Laboratory data

Measurements on SiO2 (amorphous, labelled quartz, density and index of fused silica) yield a density of 2.2 g/cm³.

By experiment, one obtains for ZrH1.90 a density of 5.59 g/cm³.

By experiment, one obtains for PtBiTe (Pa-3, maslovite) a density of 11.81 g/cm³.

By experiment, one obtains for VBe2 a density of 3.8 g/cm³.

By experiment, one obtains for TlNO2 (cubic) a density of 5.7 g/cm³.

Measurements on Na6Ge2Te6 (monoclinic, X-ray density) yield a density of 3.91 g/cm³.

By experiment, one obtains for LiAlSi4O10 (petalite, colourless gem stone) a density of 2.396 g/cm³.

Measurements on OsSi2 (Cmce, orthorhombic, β-FeSi2 type) yield a density of 9.66 g/cm³.

Measurements on NbCl5 yield a density of 2.74 g/cm³.

By experiment, one obtains for SiO2 (β-tridymite, intermediate hexagonal form, 390 K) a density of 2.24 g/cm³.

Measurements on BaZrSi3O9(H2O)3 (komkovite) yield a density of 3.31 g/cm³.

By experiment, one obtains for Mg (293 K) a density of 1.735 g/cm³.

By experiment, one obtains for KMn(BeF3)3 (P-6c2, powder, benitoite type, X-ray density) a density of 2.57 g/cm³.

Measurements on La (given as specific gravity) yield a density of 6.166 g/cm³.

By experiment, one obtains for Li3In2(PO4)3 (hexagonal low-temperature modification, calculated from lattice parameters) a density of 3.72 g/cm³.

Measurements on FePO4(H2O)2 (phosphosiderite) yield a density of 2.74 g/cm³.